Cu₆GeWSe₈ is characterized by a gap of 1.59 eV. KY(WO₄)₂ possesses a gap of approximately 4.3 eV. W₅Si₃ has no gap: it is a metal. The gap of OsW₂ is 0 eV, as it is metallic.